According to lab measurements, C (diamond, CVD diamond, microwave) has a static permittivity of 5.6.
According to lab measurements, Ba4Nd8.3333EuTi18O54 (ceramic, at microwave frequency) has a static permittivity of 82.6.
According to lab measurements, K0.5Na0.5NbO3 (ceramic, perovskite, at 1 kHz, 91.3% dense, approximate value) has a static permittivity of 340.
In the laboratory, NaCl (at 1 MHz, 298 K) shows a static permittivity of 5.9.
In the laboratory, Li2SO4(H2O) (Y-cut, free, along b) shows a static permittivity of 10.3.
According to lab measurements, SiO2 (quartz, ST-cut, X-propagation SAW substrate) has a static permittivity of 4.5.
In the laboratory, TlBr (at 5 K or lower, 5 K) shows a static permittivity of 35.1.
In the laboratory, MgAl2O4 (Fd-3m, spinel, at 100 GHz) shows a static permittivity of 8.3764.